Measured properties

compound	effective paramagnetic moment (measured) [μB]
EuHg3 (P63/mmc, MgCd3 type, for Eu)	7.63
HoH3.06 (hexagonal, hcp Ho sublattice, for Ho)	10.1
Co0.538Ga0.462 (per Co atom on Ga site, slow-cooled, for Co)	5.1
Ce2NiB10 (Pbam, for Ce)	2.03
HoAl1.55Ni0.45 (for Ho)	10.9
Eu (for Eu)	8.3
U2N3 (P-3m1, β, La2O3 type, for U)	1.94
V3O7 (per V4+, one per formula unit, for V)	1.89
ErNiGe (Pnma, TiNiSi type, for Er)	9.19
Na2Cr(SO4)2(H2O)2 (for Cr, 90 K)	4.86
Eu2O3 (temperature-dependent effective moment at T, not Curie-Weiss fit, for Eu, 400 K)	3.57
ErBa2Cu3O6.5 (superconducting, Tc 72 K, oxygen content approximate, fit above 100 K, for Er)	8.5
K4Cr(CN)6 (from susceptibility at 293 K, for Cr, 293 K)	3.42
YbRh2(Si0.95Ge0.05)2 (Curie-Weiss fit below 0.3 K, approximate, nominal Ge content, for Yb)	1.4
UAl2 (approximate, low-temperature Curie-Weiss fit at 10 to 40 K with constant term, spin-fluctuation regime, for U, 10 to 40 K)	0.4
VI3 (for V, 295 K)	2.92
EuY2S4 (Pnma, CaFe2O4 type, for Eu)	7.4
MnONO3 (for Mn, 295 K)	4.52
OsI2 (amorphous, X-ray amorphous powder, for Os)	0.8
Dy (P63/mmc, hcp, for Dy)	10.64
NdCo2Ge2 (I4/mmm, for Nd)	3.34
NaVF3 (distorted perovskite, for V)	3.82
Cr11Ge19 (for Cr)	2.55
VF4NH3 (room-temperature moment, for V, 298 K)	1.83